- ScP (Fm-3m, NaCl type (B1), for Sc-P): bond length (experimental) 2.66 Å
- NI3NH3 (longer bridging N-I bonds in NI4 tetrahedra, for N-I): bond length (experimental) 2.3 Å
- GeS2 (Fdd2, orthorhombic, for Ge-S): bond length (experimental) 2.19 Å
- Ge (Fd-3m, diamond structure, for Ge-Ge): bond length (experimental) 2.4497 Å
- YBa2Cu3O7 (Ba-O(4), for Ba-O): bond length (experimental) 2.94 Å
- In2CdS4 (Fd-3m, spinel, for Cd-S): bond length (experimental) 2.56 Å
- Nb3Al (A15, for Nb-Al): bond length (experimental) 2.9 Å
- LiMnP (P4/nmm, LiMnP type, for Li-P): bond length (experimental) 2.59 Å
- YBa2Cu3O6 (in-plane Cu-O bond, for Cu-O): bond length (experimental) 1.9 Å
- SiO2 (Cc, low tridymite, mean, for Si-O): bond length (experimental) 1.597 Å
- Ni3Se2 (R32, α, heazlewoodite type, for Ni-Se): bond length (experimental) 2.36 Å
- Ca2P2O7 (α, mean over all PO4 tetrahedra, for P-O): bond length (experimental) 1.534 Å